- Al2O(SiO4) (andalusite): unit cell (experimental) a = 7.8 Å, b = 7.9 Å, c = 5.56 Å
- Pu2C3 (I-43d, C3Pu2 type): unit cell (experimental) a = 8.13 Å
- Si (298 K): unit cell (experimental) a = 5.42 Å
- Pb4Zn(OH)6(SO4)2 (zincochenite): unit cell (experimental) a = 5.88 Å, b = 7.94 Å, c = 7.95 Å
- Pb3Al10SiO20: unit cell (experimental) a = 14.34 Å, b = 11.39 Å, c = 4.96 Å
- SrAlF4(OH)(H2O) (tikhonenkovite): unit cell (experimental) a = 8.73 Å, b = 10.62 Å, c = 5.02 Å
- Mn (γ, face-centred tetragonal): unit cell (experimental) a = 3.77 Å, c = 3.53 Å
- Ba4LaGe3SbSe13 (monoclinic): unit cell (experimental) a = 16.33 Å, b = 12.51 Å, c = 13.03 Å
- Ca9CdF2(PO4)6 (H5_7 type): unit cell (experimental) a = 9.38 Å, c = 6.89 Å
- RbBF4 (orthorhombic): unit cell (experimental) a = 7.3 Å, b = 9.11 Å, c = 5.64 Å
- PuF6 (orthorhombic): unit cell (experimental) a = 9.91 Å, b = 8.94 Å, c = 5.21 Å
- Bi4PrNb3O15 (Aurivillius m=1.5, orthorhombic, subcell; electron diffraction shows doubled cell): unit cell (experimental) c = 20.86 Å
- Ba8Al16Ge30 (clathrate type I, prepared by stoichiometric mixing, 298 K): unit cell (experimental) a = 10.85 Å
- Bi4Si3O12 (I-43d, eulytite): unit cell (experimental) a = 10.3 Å
- Y2Ba4Cu7O14.6 (Y247, orthorhombic): unit cell (experimental) a = 3.85 Å, b = 3.87 Å, c = 50.29 Å
- AlCoF5(H2O)7 (powder, monoclinic, 298 K): unit cell (experimental) a = 10.92 Å, b = 13.86 Å, c = 6.53 Å
- TaFeTe4 (α, after heating to 450 °C, coexisting with β phase): unit cell (experimental) b = 3.64 Å
- Mn1.13Pt0.87 (P4/mmm, CuAuI type, face-centred tetragonal cell, 298 K): unit cell (experimental) a = 3.97 Å, c = 3.71 Å
- Sr2FeMoO6 (I4/m, polycrystal, tetragonal double perovskite): unit cell (experimental) a = 5.57 Å, c = 7.9 Å
- Rb0.44MoO3 (orthorhombic): unit cell (experimental) a = 7.72 Å, b = 37.62 Å, c = 7.38 Å
- Pb2Bi2S5 (cosalite): unit cell (experimental) a = 19.1 Å, b = 23.89 Å, c = 4.06 Å
- KH3(SeO3)2: unit cell (experimental) a = 16.15 Å, b = 6.25 Å, c = 6.31 Å
- Nd (hcp): unit cell (experimental) a = 3.66 Å
- CoSe (P63/mmc, NiAs type): unit cell (experimental) a = 3.62 Å, c = 5.29 Å
- Ag2Pb2Pd9S4 (tetragonal, synthetic): unit cell (experimental) a = 7.97 Å, c = 9.14 Å
- KSn2F5 (monoclinic): unit cell (experimental) a = 9.86 Å, b = 4.21 Å, c = 7.29 Å
- Nd3Fe20.8Co6V2.2 (Nd3(Fe,Ti)29 type): unit cell (experimental) a = 10.56 Å, b = 8.54 Å, c = 9.71 Å
- Ba7Ga2Sb6 (cubic, 120 K): unit cell (experimental) a = 10.32 Å
- HIO3: unit cell (experimental) a = 5.86 Å, b = 7.71 Å, c = 5.52 Å
- KCa5(Si2O7)(Si6O15)(OH)F (miserite): unit cell (experimental) a = 10.1 Å, b = 16.01 Å, c = 7.38 Å
- Ag2HgS2 (imiterite): unit cell (experimental) a = 4.04 Å, b = 8.01 Å, c = 6.58 Å
- Zr0.8891Y0.2218O2.1109 (cubic, 11.09 mol% Y2O3): unit cell (experimental) a = 5.14 Å